Experimental results

Task: give the experimental result for Mn2O3 (enthalpy of atomisation at 298 K, 298 K).
Answer: cohesive energy 2267.9 kJ/mol

Q: What cohesive energy has been measured for Pd (enthalpy of formation of monatomic gas at 298 K, 298 K)?
A: 372.3 kJ/mol.

Task: give the experimental result for Gd (atomisation enthalpy at 298.15 K, 298 K).
Answer: cohesive energy 397.5 kJ/mol

Task: give the experimental result for Rb (atomisation enthalpy at 298.15 K, 298 K).
Answer: cohesive energy 80.9 kJ/mol

Q: What cohesive energy has been measured for Y (hcp, atomisation enthalpy at 298 K, 298 K)?
A: 426.8 kJ/mol.

Q: What cohesive energy has been measured for Sr (standard enthalpy of atomization, not 0 K)?
A: 163.6 kJ/mol.

Task: give the experimental result for Te (standard enthalpy of atomisation, from standard state).
Answer: cohesive energy 197 kJ/mol

Task: give the experimental result for LiH (298 K).
Answer: cohesive energy 467.56 kJ/mol

Task: give the experimental result for Th (heat of sublimation at 25 C, 298 K).
Answer: cohesive energy 576.1 kJ/mol

Task: give the experimental result for Nd (atomisation enthalpy at 298 K, 298 K).
Answer: cohesive energy 328 kJ/mol

Q: What cohesive energy has been measured for Li (0 K)?
A: 158 kJ/mol.

Task: give the experimental result for Ga (enthalpy of atomisation at 298 K, 298 K).
Answer: cohesive energy 271.96 kJ/mol